composition	melting point (measured) [°C]
PdAl3 (incongruent)	765
SiO2 (α-tridymite (high-temperature form), metastable melting of superheated phase)	1670
La2Sn	1420
Nb5Si3	2440